Q: What electronic permittivity has been measured for KI (Fm-3m, NaCl structure, square of refractive index)?
A: 2.69.

Q: What electronic permittivity has been measured for CuInSe2 (in the basal plane)?
A: 9.5.

Task: give the experimental result for Eu2(WO4)3 (monoclinic, along c).
Answer: electronic permittivity 5

Q: What electronic permittivity has been measured for AgInSe2 (I-42d, chalcopyrite, in the basal plane)?
A: 7.2.

Q: What electronic permittivity has been measured for RbI (Fm-3m, NaCl type)?
A: 2.63.

Q: What electronic permittivity has been measured for Y2O3 (square of refractive index)?
A: 3.7.

Q: What electronic permittivity has been measured for BaSnO3 (Pm-3m, film, cubic perovskite)?
A: 3.79.

Q: What electronic permittivity has been measured for NaAlSi2O6(H2O) (analcime, at optical frequencies)?
A: 2.21.